Laboratory data

Bi6Zn2Nb4O21 (C2/c, ceramic, β, monoclinic zirconolite, at 3 GHz) was studied experimentally, and its static permittivity equals 73. H2O (polycrystal, ice, from Curie-Weiss fit to data, 273 K) was studied experimentally, and its static permittivity equals 92.6. Si3N4 (film) was studied experimentally, and its static permittivity equals 9. As measured, SrTiO3 (cubic, approximate, 298 K) is found to have a static permittivity of 250.